ZnFeF5(H2O)2 (Fe3+ site, relative to metallic iron at RT, for Fe, 300 K) | experimental | isomer shift 0.442 mm/s
MgO (periclase, Fe3+ dopant in MgO, relative to Fe foil, for Fe) | experimental | isomer shift 0.37 mm/s
YbAl3 (170Yb, against YbAl2, for Yb) | experimental | isomer shift 0.09 mm/s
Fe3O4 (Fd-3m, spinel, relative to iron metal; B site Fe2.5+, for Fe, 298 K) | experimental | isomer shift 0.69 mm/s
Fe3O4 (powder, magnetite, relative to alpha-Fe, sextet 2, natural mineral in ore, for Fe, 298 K) | experimental | isomer shift 0.62 mm/s
Fe3O4 (Fd-3m, magnetite, relative to room-temperature alpha-Fe; octahedral B site; slightly Co-doped (Co0.01Fe2.99O4), for Fe, 298 K) | experimental | isomer shift 0.66 mm/s
Mg (dilute 197Au impurity in the host lattice, against metallic gold, for Au) | experimental | isomer shift 6.3 mm/s
Fe0.33NbS2 (relative to Fe metal, for Fe, 78 K) | experimental | isomer shift 0.92 mm/s
NpCl3 (relative to NpAl2, for Np) | experimental | isomer shift 35.4 mm/s
Fe3(P2O7)2 (powder, Fe3+ site, against alpha-Fe, for Fe, 295 K) | experimental | isomer shift 0.44 mm/s
GdCo11.8Fe0.2B6 (against alpha-Fe foil, mean value, for Fe, 4.2 K) | experimental | isomer shift 0.08 mm/s
AuIn2 (against Pt source at 4.2 K, for Au) | experimental | isomer shift 3.489 mm/s
Fe2O3 (γ, against Fe metal; A site, for Fe, 300 K) | experimental | isomer shift 0.18 mm/s
FeC0.052 (Fm-3m, austenite, vs alpha-Fe at room temperature; Fe with C only in second shell (ordered-model fit), for Fe) | experimental | isomer shift 0.05 mm/s
FeOOH (γ, against Fe metal, for Fe, 295 K) | experimental | isomer shift 0.38 mm/s
Zn (dilute 197Au impurity in the host lattice, against metallic gold, for Au) | experimental | isomer shift 3.4 mm/s
Cu (relative to alpha-Fe; isolated dilute Fe in quenched Cu solid solution, for Fe, 298 K) | experimental | isomer shift 0.225 mm/s
Sm5Fe2B6 (vs alpha-Fe, Fe2 on R site, for Fe, 80 K) | experimental | isomer shift 0.53 mm/s
Ca4Al2Fe2O10 (powder, brownmillerite, relative to Fe foil; tetrahedral Fe3+, paramagnetic doublet, for Fe, 298 K) | experimental | isomer shift 0.103 mm/s
Fe2.9Sn0.1O4 (powder, against Fe; paramagnetic A-site Fe2+ doublet, for Fe, 300 K) | experimental | isomer shift 0.83 mm/s
Sb2O5 (relative to 121Sb in SnO2, for Sb, 80 K) | experimental | isomer shift 0 mm/s
K2Ru(CN)5(NO)(H2O)2 (relative to Ru metal, for Ru, 4.2 K) | experimental | isomer shift -0.08 mm/s
FeOOH (β, against alpha-Fe; doublet of 38.6% area, for Fe, 298 K) | experimental | isomer shift 0.39 mm/s
AuF3 (relative to 197Pt/Pt source, liquid helium temperature, for Au) | experimental | isomer shift -1.1 mm/s
FeTe0.95 (powder, doublet I, relative to Co57 in Pd source, for Fe, 298 K) | experimental | isomer shift 0.29 mm/s
SmF2 (149Sm, against SmF3, for Sm) | experimental | isomer shift -0.9 mm/s
SnI4 (against BaSnO3 at room temperature, sample at liquid nitrogen temperature, for Sn) | experimental | isomer shift 1.48 mm/s
IrO2 (relative to iridium metal, for Ir) | experimental | isomer shift -0.93 mm/s
FeCO3 (siderite, relative to alpha-iron; mineral in I-coal sample, for Fe, 298 K) | experimental | isomer shift 1.24 mm/s
K4Fe(CN)6 (against iron in stainless steel, for Fe) | experimental | isomer shift 0.02 mm/s
Fe0.33V2O5 (against Fe metal, for Fe, 300 K) | experimental | isomer shift 0.225 mm/s
K4Ru(CN)6(H2O)3 (99Ru, against Ru metal, for Ru) | experimental | isomer shift -0.224 mm/s